{"formula": "SiC (F-43m, zincblende, best value reported)", "source": "experimental", "electron mobility [cm²/(V s)]": 1100}
{"formula": "Cd2SnO4 (film, magnetron sputtered, carriers above 1e20 cm-3)", "source": "experimental", "electron mobility [cm²/(V s)]": 35}
{"formula": "GaAs (film, 1e+15 carriers per cm³, n-type, undoped, MOCVD from phenylarsine, 77 K)", "source": "experimental", "electron mobility [cm²/(V s)]": 40000}
{"formula": "InAs (weak doping limit, 300 K)", "source": "experimental", "electron mobility [cm²/(V s)]": 22600}
{"formula": "SiC (P63mc, 4H, along c)", "source": "experimental", "electron mobility [cm²/(V s)]": 900}
{"formula": "U4O9 (slightly oxygen-deficient U4O9-y, n-type Hall effect above 1000 K, Hall, 1140 K)", "source": "experimental", "electron mobility [cm²/(V s)]": 2.5}
{"formula": "CdS (drift, 300 K)", "source": "experimental", "electron mobility [cm²/(V s)]": 340}
{"formula": "Ge (n+ Sb-diffused layer about 2.5 um deep, graded doping, peak Sb 5e18 cm-3, Hall)", "source": "experimental", "electron mobility [cm²/(V s)]": 607}
{"formula": "Te (hexagonal, intrinsic, 300 K)", "source": "experimental", "electron mobility [cm²/(V s)]": 1000}
{"formula": "GaAs (5.8e+18 carriers per cm³, n-type, Te-doped, Hall, 300 K)", "source": "experimental", "electron mobility [cm²/(V s)]": 1740}
{"formula": "SiO2 (amorphous, photoexcited electrons, drift)", "source": "experimental", "electron mobility [cm²/(V s)]": 20}
{"formula": "Ge (n-type, Sb-doped, 297 K Hall coefficient -1000 cm3/C, Hall, 77 K)", "source": "experimental", "electron mobility [cm²/(V s)]": 15270}
{"formula": "GaAs (donor density about 1e16 cm-3)", "source": "experimental", "electron mobility [cm²/(V s)]": 6500}
{"formula": "Ga2O3 (C2/m, film, 8e+15 carriers per cm³, β, Si-doped, MOCVD homoepitaxial (010) film, Hall, 298 K)", "source": "experimental", "electron mobility [cm²/(V s)]": 194}
{"formula": "BaSnO3", "source": "experimental", "electron mobility [cm²/(V s)]": 150}
{"formula": "SiC (R3m, 15R, 600 K)", "source": "experimental", "electron mobility [cm²/(V s)]": 90}
{"formula": "In2Te3 (β, n-type, 300 K)", "source": "experimental", "electron mobility [cm²/(V s)]": 50}
{"formula": "In0.53Ga0.47As (F-43m, zincblende, undoped, 300 K)", "source": "experimental", "electron mobility [cm²/(V s)]": 14000}
{"formula": "ZnO (P63mc, film, wurtzite, B and F co-doped at 5 at.%, spray-deposited, highest value of doping series, Hall)", "source": "experimental", "electron mobility [cm²/(V s)]": 13.22}
{"formula": "GaSb (F-43m, 2e+18 carriers per cm³, zincblende, n-type, Te-doped, 77 K)", "source": "experimental", "electron mobility [cm²/(V s)]": 6000}
{"formula": "ZnO (film, 1.6e+18 carriers per cm³, n-type, grown at 60 mTorr oxygen on sapphire, Hall, 300 K)", "source": "experimental", "electron mobility [cm²/(V s)]": 13.8}
{"formula": "ZnO (film, 4.6e+19 carriers per cm³, undoped n-type, sputtered on p-GaN/Al2O3, Hall, 298 K)", "source": "experimental", "electron mobility [cm²/(V s)]": 7.43}
{"formula": "GaN (film, 6e+16 carriers per cm³, nominally undoped, 4 um thick on sapphire, Hall, 300 K)", "source": "experimental", "electron mobility [cm²/(V s)]": 780}
{"formula": "HgIn2S4 (Fd-3m, spinel, n-type, rough guide value, 298 K)", "source": "experimental", "electron mobility [cm²/(V s)]": 2}
{"formula": "Ga2O3 (5e+17 carriers per cm³, β, undoped n-type, floating-zone grown)", "source": "experimental", "electron mobility [cm²/(V s)]": 87.5}
{"formula": "Te (α, 300 K)", "source": "experimental", "electron mobility [cm²/(V s)]": 1200}
{"formula": "Al0.13Ga0.87As (film, 3e+15 carriers per cm³, 75 K)", "source": "experimental", "electron mobility [cm²/(V s)]": 2300}
{"formula": "TiO2 (anatase)", "source": "experimental", "electron mobility [cm²/(V s)]": 10}
{"formula": "TiO2 (P42/mnm, rutile, about, nonstoichiometric TiO2-x, drift, 1350 to 1500 K)", "source": "experimental", "electron mobility [cm²/(V s)]": 0.1}
{"formula": "ZnSe (low carrier density, Hall, 300 K)", "source": "experimental", "electron mobility [cm²/(V s)]": 500}
{"formula": "In0.72Ga0.28As0.60P0.40 (film, 2.2e+16 carriers per cm³, undoped n-type LPE layer, nominal composition, Hall, 300 K)", "source": "experimental", "electron mobility [cm²/(V s)]": 1563}
{"formula": "Ge (diamond structure, 298 K)", "source": "experimental", "electron mobility [cm²/(V s)]": 3800}